By experiment, one obtains for Eu1.003O (Eu-rich, metal-insulator type, approximate composition, second sample) a Curie-Weiss temperature of 81 K.
Measurements on Fe0.26W0.74O2.22F0.78 (powder, annealed 45 h at 600 C, disordered) yield a Curie-Weiss temperature of -98 K.
Measurements on NdNi2Sn2 yield a Curie-Weiss temperature of -40 K.
Measurements on GdSb (Fm-3m, NaCl type) yield a Curie-Weiss temperature of -31.3 K.